Reported measurements

| compound | thermal conductivity [W/(m K)], measured |
|---|---|
| Au (297.2 K) | 298.2 |
| LiF (cubic) | 11.3 |
| KNO3 (sample pressed at 8000 atm, 83 K) | 1.7 |
| SiC | 132 |
| W (bcc, 773 K) | 130 |
| Mg2SiO4 (forsterite, 0% porosity, 1073 K) | 2.1 |
| Cr (173 K) | 120 |
| C (monolayer, graphene, graphene encased in SiO2, in the basal plane) | 160 |
| Sn (298 K) | 70 |
| Cr1.5V0.5AlC (211 MAX phase) | 15 |
| C (graphite, pyrolytic graphite, approximate value, in the basal plane, 298 K) | 2000 |
| Al (99.5% purity, 273 K) | 210 |
| Al2O3 (ceramic, 99.9% alumina, transparent grade, 1073 K) | 6.28 |
| Al0.9448Mg0.0552 (at solidus, along solidification direction, 851 K) | 154 |
| Cu (300 K) | 368.5 |
| Cu (electrolytic tough pitch copper C11000, 298 K) | 388 |
| Cu (purity >99.5%, 773 K) | 360 |
| Cu (RRR 100, 94 K) | 474 |
| SiC (F-43m, zincblende) | 200 |
| Bi0.48Sb1.52Te2.91Se0.09 (polycrystal, lattice part, p-type, doped with 0.1 wt% Pb, sintered pressed powder, along pressing direction, 298 K) | 0.915 |
| LiTaO3 (298 K) | 3.9 |
| V (77 K) | 23 |
| LiLuF4 (I41/a, scheelite, undoped, along c) | 6.3 |
| Fe (473 K) | 57.7 |
| Al (polycrystal, commercial foil) | 225.3 |
| Cu (purity >99.5%, 293 K) | 390 |
| Cu (373 K) | 385 |
| Au (solid metal) | 315.5 |
| Au0.703Cu0.297 (373 K) | 67.454 |
| C (film, diamond, boron-doped microcrystalline CVD film, about 1 um thick, grown with 1% methane) | 120 |
| SiC (ceramic, 293 K) | 209 |
| CaCO3 (R-3c, calcite, in the basal plane, 373 K) | 3.56 |